Values from experiment

## Al0.48In0.52As (1.3e+16 carriers per cm³, p-type, anomalously enhanced barrier, with Al)
Lab-measured results
Schottky barrier for holes: 0.99 eV

## GaAs ((100) face, p-type, with Ti)
Lab-measured results
Schottky barrier for holes: 0.56 eV

## Si (with Mo, 300 K)
Lab-measured results
Schottky barrier for holes: 0.42 eV

## GaP (p-type, with Au)
Lab-measured results
Schottky barrier for holes: 0.88 eV

## Si ((001) face, p-type, not corrected for image-force lowering, with CrSi2)
Lab-measured results
Schottky barrier for holes: 0.44 eV

## GaN (p-type, chemically cleaned, air-exposed, with Au)
Lab-measured results
Schottky barrier for holes: 1.9 eV

## C (Fd-3m, (001) face, diamond, hydrogen-terminated surface, with Fe)
Lab-measured results
Schottky barrier for holes: 0.54 eV

## SiC (4H, with Ti, 573 K)
Lab-measured results
Schottky barrier for holes: 1.97 eV

## GaAs (thick diode, with Cr)
Lab-measured results
Schottky barrier for holes: 0.56 eV

## Hg0.68Cd0.32Te (p-type, with Cr)
Lab-measured results
Schottky barrier for holes: 0.272 eV

## AlAs (p-type, with Au)
Lab-measured results
Schottky barrier for holes: 0.96 eV

## InP ((100) face, p-type, chemically etched surface, with Au, 300 K)
Lab-measured results
Schottky barrier for holes: 0.77 eV

## GaN (α, p-type, with Au)
Lab-measured results
Schottky barrier for holes: 0.57 eV

## Si (p-type, typical value, with Cu)
Lab-measured results
Schottky barrier for holes: 0.5 eV

## InP (p-type, in hydrogen atmosphere, with Pt)
Lab-measured results
Schottky barrier for holes: 0.91 eV

## GaAs (interface Fermi level relative to valence-band maximum, with Al)
Lab-measured results
Schottky barrier for holes: 0.62 eV

## Al0.48In0.52As (p-type, Ti/Pt/Au contact stack, with Ti)
Lab-measured results
Schottky barrier for holes: 0.781 eV

## GaN (p-type, chemically cleaned, air-exposed, with Ni)
Lab-measured results
Schottky barrier for holes: 1.9 eV

## GaAs (p-type, 0.4 ML Ga interlayer, with Sb)
Lab-measured results
Schottky barrier for holes: 0.58 eV

## C (Fd-3m, (001) face, diamond, vacuum annealed up to 1200 C, with Al)
Lab-measured results
Schottky barrier for holes: 0.95 eV

## Si (p-type Si, polycrystalline metal; C-V value slightly higher, with Er)
Lab-measured results
Schottky barrier for holes: 0.68 eV

## GaAs ((110) face, in situ cleaved, p-type, with Au)
Lab-measured results
Schottky barrier for holes: 0.41 eV

## Si ((111) face, p-type, type A epitaxial interface, 7-fold coordinated, with NiSi2)
Lab-measured results
Schottky barrier for holes: 0.47 eV

## C (Fd-3m, diamond, chemically cleaned surface, with Al)
Lab-measured results
Schottky barrier for holes: 1.9 eV

## CdTe (with Cd)
Lab-measured results
Schottky barrier for holes: 1.18 eV

## Si (p-type Si, with Nb)
Lab-measured results
Schottky barrier for holes: 0.41 eV

## Ge (p-type, with Au)
Lab-measured results
Schottky barrier for holes: 0.07 eV

## Si (p-type, with Mo)
Lab-measured results
Schottky barrier for holes: 0.42 eV

## Si ((111) face, p-type, polycrystalline contact, with Zr)
Lab-measured results
Schottky barrier for holes: 0.55 eV

## Si (p-type, with Hf)
Lab-measured results
Schottky barrier for holes: 0.9 eV

## Si ((100) face, with Au, 77 K)
Lab-measured results
Schottky barrier for holes: 0.35 eV

## Si (p-type Si, infrared detector diode, with IrSi)
Lab-measured results
Schottky barrier for holes: 0.152 eV